The bandgap in Ce4Si3S12 amounts to 2.38 eV.

Li2In2SiS6 has a bandgap of 3.61 eV.

The bandgap of BaGa2SiSe6 is about 2.88 eV.

Tl2SiS3's bandgap is around 2.6 eV.